Values from experiment

Task: give the experimental result for PbO (red tetragonal, 298 K).
Answer: standard entropy 66.3 J/(mol K)

Task: give the experimental result for Al2Si2O5(OH)4 (kaolinite, 298.15 K).
Answer: standard entropy 205 J/(mol K)

Q: What standard entropy has been measured for ThN (298 K)?
A: 56.07 J/(mol K).

Task: give the experimental result for HgS (red, 298 K).
Answer: standard entropy 82.4 J/(mol K)